Experimental results

Experiment gives NaNO3 (at 589 nm, nitratite, in the basal plane) a refractive index of 1.59.
Experiment gives Au (film, at 550 nm, indicative, varies with preparation) a refractive index of 0.331.
Experiment gives Zn3AgInS5 (at 1064 nm, hexagonal, along c) a refractive index of 2.34.
Experiment gives Fe2SiO4 (at 589 nm, greatest principal value) a refractive index of 1.878.